The conduction band of CdF₂ lies around 8.0 eV above its valence band.

The accepted value for the band gap of CdTeO₃ is about 3.9 eV.